Experimental results

Experiment gives InSb (298 K) a band gap of 0.17 eV. Experiment gives As2Se3 (P21/c) a band gap of 1.8 eV.